Laboratory data

- Fe2O3 (maghemite, approximate): Curie temperature (measured) 950 K
- ErRh4B4 (tetragonal, lambda anomaly, coincides with loss of superconductivity): Curie temperature (measured) 0.93 K
- Y2.5Gd0.5Ga1.0Fe4.0O12 (film, garnet): Curie temperature (measured) 416 K
- CeSi1.7: Curie temperature (measured) 10 K
- Rh2Mn1.12Sb0.88 (tetragonally distorted L2_1 Heusler): Curie temperature (measured) 348 K
- Cr2Ge2Te6 (bilayer, approximate): Curie temperature (measured) 28 K
- FeRh: Curie temperature (measured) 668 K
- Zr0.8Ti0.2Zn2: Curie temperature (measured) 49 K